Experimental results

When Ga2O3 (hexagonal) is measured, the density is 6440 kg/m³. Researchers measured Si3N4 (ceramic, hot-pressed NC-132, with sintering additive, uncorroded) and found that its density is 3200 kg/m³. When Cu (whisker) is measured, the density is 8919 kg/m³. Researchers measured KHSO4 (orthorhombic, 298 K) and found that its density is 2322 kg/m³. Researchers measured ZnO (hexagonal, 298 K) and found that its density is 5675.3 kg/m³.